[experimental] ZnO (P63mc, wurtzite, three basal bonds, for Zn-O): bond length = 1.974 Å